Laboratory data

- Th0.6U0.4Co2Si2 (I4/mmm, polycrystal, ThCr2Si2 type, U moments order, below ferromagnetic ordering of Co moments): Néel temperature (experimental) 30 K
- TbAlGe (YAlGe type, upper of two antiferromagnetic transitions): Néel temperature (experimental) 39 K
- CeSi (zero field): Néel temperature (experimental) 6 K
- LaErO3: Néel temperature (experimental) 2.4 K
- Mn (cubic): Néel temperature (experimental) 100 K
- HoMn2Ge2 (Mn sublattice; ferromagnetic at low temperature): Néel temperature (experimental) 403 K
- Cs2MnCl4(H2O)2: Néel temperature (experimental) 1.86 K
- CoTiO3 (R-3, ilmenite): Néel temperature (experimental) 38 K